Experimental results

Fe0.849P0.151 (amorphous, film, average of distribution, pulse-plated, 9.0 wt% P, for Fe, 300 K) by measurement -> hyperfine field 22.8 T
Pr2Fe17 (R-3m, Th2Zn17 type, weighted average over Fe sites, for Fe, 85 K) by measurement -> hyperfine field 28.6 T
Fe0.81Ga0.19 (D0_3, mean field, D0_3 D-site (8 Fe nearest neighbours), for Fe, 298 K) by measurement -> hyperfine field 31.6 T
LaFeAsO (internal field at As site in antiferromagnetic state, along c, for As) by measurement -> hyperfine field 1.6 T
CoFe2O4 (Fd-3m, spinel, B site with 2 Co nearest A neighbours, quenched sample, for Fe, 298 K) by measurement -> hyperfine field 47.5 T
FeOOH (feroxyhyte (δ), sextet with 46% area, for Fe, 4.2 K) by measurement -> hyperfine field 51.6 T
SrFeO3 (perovskite, single Fe site, for Fe, 4 K) by measurement -> hyperfine field 33.1 T
Fe0.65Mn0.265Al0.075C0.01 (polycrystal, fcc austenite, mean of hyperfine field distribution, for Fe, 298 K) by measurement -> hyperfine field 1.72 T
GdFe2 (highest-frequency of three lines, for Fe, 4.2 K) by measurement -> hyperfine field 25.81 T
Fe0.6Ni0.4 (Fm-3m, fcc, for Fe, 80 K) by measurement -> hyperfine field 34.6 T
Fe2.625Cr0.375Al0.5Si0.5 (Fe with 8 Fe nearest neighbours (B site), for Fe, 298 K) by measurement -> hyperfine field 26.96 T
CuFeS2 (powder, chalcopyrite, subordinate maximum of field distribution, 42 nm crystallites, for Fe, 110 K) by measurement -> hyperfine field 35.5 T
SrFe10O19 (P63/mmc, powder, magnetoplumbite, 4f1 site, nominal Fe-deficient composition, for Fe, 298 K) by measurement -> hyperfine field 48.3 T
FeOOH (α, for Fe, 300 K) by measurement -> hyperfine field 38.2 T
Fe2O3 (α, mean, minor phase in Fe-Si surface layer nitrided with Si addition, for Fe) by measurement -> hyperfine field 50.3 T
FeS (Fe2+, for Fe, 300 K) by measurement -> hyperfine field 32 T